Values from experiment

[measured] Sm2Te3: density = 7.31 g/cm³
[measured] Cu2GeTe3 (cubic): density = 6.14 g/cm³
[measured] Ca2Fe(BO)2(SiO4)2 (homilite, natural mineral, specific gravity): density = 3.38 g/cm³
[measured] Ag (288 K): density = 10.369 g/cm³
[measured] Mg(UO2)2(PO4)2(H2O)8 (P4/mmm, meta-saleeite, X-ray density): density = 3.23 g/cm³
[measured] Nb2Se3 (P21/m, Mo2S3 type, X-ray density): density = 7.012 g/cm³
[measured] NaK3Sn3Se8 (tetragonal, calculated from X-ray cell): density = 4.155 g/cm³
[measured] Zr (293 K): density = 6.494 g/cm³
[measured] Al2O3 (R-3c, ceramic, α, hot-pressed cutting tool): density = 3.98 g/cm³
[measured] GaP (F-43m, zincblende, X-ray density): density = 4.15 g/cm³
[measured] Cd (hexagonal, 293 K): density = 8.64 g/cm³
[measured] Eu: density = 5.22 g/cm³
[measured] Na2S (printed as specific gravity): density = 1.86 g/cm³
[measured] Np (one of several solid forms): density = 20.45 g/cm³
[measured] Gd: density = 7.89 g/cm³
[measured] K2CuCl4(H2O)2 (mitscherlichite): density = 2.42 g/cm³
[measured] Tm (hexagonal, 298 K): density = 9.31 g/cm³
[measured] Al2O3 (ceramic, 99% alumina, 298 K): density = 3.9 g/cm³
[measured] MgTi2O5: density = 3.58 g/cm³
[measured] (H3O)Rb0.75Cs0.25Cu6Ge2S8 (tetragonal, calculated from X-ray cell): density = 3.694 g/cm³
[measured] CaTiO3 (perovskite, orthorhombic, specific gravity of mineral): density = 4.03 g/cm³
[measured] CaAl2(Si2O7)(OH)2(H2O) (lawsonite, specific gravity of mineral): density = 3.09 g/cm³
[measured] ZnS (F-43m, sphalerite, specific gravity of natural mineral): density = 4 g/cm³
[measured] Cu (native copper): density = 9 g/cm³
[measured] Nb (given as specific gravity): density = 8.55 g/cm³
[measured] Al5BO9 (ceramic, 99% dense): density = 2.92 g/cm³
[measured] KMnF3 (perovskite): density = 3.395 g/cm³
[measured] HfN (Fm-3m, cubic, approximate): density = 13.7 g/cm³
[measured] V (body-centered cubic): density = 5.96 g/cm³
[measured] Si3N4 (ceramic, hot-pressed, 0% open porosity): density = 3.2 g/cm³
[measured] Pu (one of several solid forms): density = 19.82 g/cm³
[measured] K6Gd4(SO4)9(H2O)8 (298 K): density = 3.25 g/cm³